Eu (Im-3m, bcc) | measured | Poisson's ratio 0.17
Ti | measured | Poisson's ratio 0.3
TiB2 (ceramic, hot-pressed armor-grade) | measured | Poisson's ratio 0.11
Al | measured | Poisson's ratio 0.339
Lu (P63/mmc, hcp, 300 K) | measured | Poisson's ratio 0.261
Nb | measured | Poisson's ratio 0.397
LiCl (Fm-3m, rock salt, Hill average of measured single-crystal constants, 295 K) | measured | Poisson's ratio 0.248
SiC (ceramic, pressureless sintered, density 3163 kg/m3) | measured | Poisson's ratio 0.16
CdSe | measured | Poisson's ratio 0.37
SiC (ceramic, rough typical value) | measured | Poisson's ratio 0.2
ZrO2 | measured | Poisson's ratio 0.25
SiC (ceramic, α, sintered, 3.10 g/cm3) | measured | Poisson's ratio 0.14
Pt (293 K) | measured | Poisson's ratio 0.38
Al2O3 (ceramic, 99.5% pure) | measured | Poisson's ratio 0.22
AgBr (Fm-3m, rock salt, from stiffness constants, along [100]) | measured | Poisson's ratio 0.37
Ti (hcp) | measured | Poisson's ratio 0.36
Si3N4 (ceramic, hot-pressed, rough typical value) | measured | Poisson's ratio 0.28
K (treated as isotropic solid) | measured | Poisson's ratio 0.312
NaCl (polycrystal, cubic, 293 K) | measured | Poisson's ratio 0.25
BaSO4 (barite, isotropic polycrystalline average) | measured | Poisson's ratio 0.32
Al2O3 (ceramic, 99.8% alumina, sintered, not fully dense) | measured | Poisson's ratio 0.21
SiO2 (film, approximate, thermal oxide) | measured | Poisson's ratio 0.2
Hf0.44Zr0.44Ti0.12CoSb0.8Sn0.2 (polycrystal, half-Heusler, ball-milled and hot-pressed) | measured | Poisson's ratio 0.252
Cu3Sn (ε, orthorhombic) | measured | Poisson's ratio 0.3
Si (film, polycrystalline LPCVD film, 3.5 um thick) | measured | Poisson's ratio 0.23
Mo (bcc) | measured | Poisson's ratio 0.305
Mg2Al14O23 (Fd-3m, spinel, Hill average from single-crystal constants, 298 K) | measured | Poisson's ratio 0.259
Si3N4 (ceramic, pressureless sintered, some pores) | measured | Poisson's ratio 0.27
CaLa2S4 | measured | Poisson's ratio 0.25
Zr | measured | Poisson's ratio 0.33
TiO2 (298 K) | measured | Poisson's ratio 0.312
Si3N4 (ceramic, bearing-ball grade) | measured | Poisson's ratio 0.26